{"formula": "NaCrF4 (incongruent)", "source": "experimental", "melting point [°C]": 967}
{"formula": "Na2SiO3", "source": "experimental", "melting point [°C]": 1090}
{"formula": "K0.34Na0.66AlSi3O8 (minimum melting point of solid solution series)", "source": "experimental", "melting point [°C]": 1063}
{"formula": "N3P3ClBr5", "source": "experimental", "melting point [°C]": 175}
{"formula": "ZnBr2(H2O)2 (melt quickly turns cloudy)", "source": "experimental", "melting point [°C]": 37}
{"formula": "V12O26 (incongruent)", "source": "experimental", "melting point [°C]": 708}
{"formula": "AlAs", "source": "experimental", "melting point [°C]": 1700}
{"formula": "ICl3 (under own dissociation pressure of 16 atm)", "source": "experimental", "melting point [°C]": 101}
{"formula": "Ca3(VO4)2", "source": "experimental", "melting point [°C]": 1430}
{"formula": "Cu2MnSnS4 (tetragonal, congruent)", "source": "experimental", "melting point [°C]": 909}
{"formula": "TaC0.982", "source": "experimental", "melting point [°C]": 3880}
{"formula": "LiBH4", "source": "experimental", "melting point [°C]": 278}
{"formula": "Mo (bcc)", "source": "experimental", "melting point [°C]": 2625}
{"formula": "NaAl(SO4)2(H2O)12 (alum)", "source": "experimental", "melting point [°C]": 61}
{"formula": "YF3", "source": "experimental", "melting point [°C]": 1152}
{"formula": "RuO4", "source": "experimental", "melting point [°C]": 27}